For Mo₅SiB₂, the band gap is zero. YB₂ is a metallic conductor, and has no band gap. BaB₂O₄ exhibits a band gap of 6.2 eV. What is the band gap of B₄Ru₄Sc? It has none, as it is a metal. What is the band gap of HfB? It has none, as it is a metal. YbB₆ is characterized by a band gap of approximately 0.3 eV. Fe₂B has a band gap of 0 eV. It is a metal. InBO₃ is an insulator whose band gap is around 5.3 eV. For UIr₃B₂, the band gap is zero. CeNi₂B₂C has a band gap of 0 eV. It is a metal.